- Ce4Pt9Al13 (polycrystal, ferromagnetic or ferrimagnetic, not distinguished): Curie temperature (experimental) 0.88 K
- EuS (Fm-3m, rocksalt): Curie temperature (experimental) 16.4 K
- Fe2MnAl (Fm-3m, polycrystal, L2_1, approximate): Curie temperature (experimental) 300 K
- Sr2FeReO6 (double perovskite): Curie temperature (experimental) 399 K
- Nd0.375Sm0.125Sr0.5MnO3 (perovskite): Curie temperature (experimental) 230 K
- GdMnSi (P4/nmm, PbFCl type): Curie temperature (experimental) 320 K
- YCu3Mn4O12: Curie temperature (experimental) 400 K
- Au0.832Fe0.168 (re-entrant spin glass below 45 K): Curie temperature (experimental) 165 K
- Fe0.072Pd0.928 (hydrogen free): Curie temperature (experimental) 168 K
- DyAl2 (Fd-3m, cubic Laves): Curie temperature (experimental) 68 K
- Fe0.5Cu0.5Cr2S4 (F-43m, cation-ordered spinel, in 0.2 T field): Curie temperature (experimental) 345 K
- Y3Sc0.75Fe4.25O12 (garnet): Curie temperature (experimental) 365 K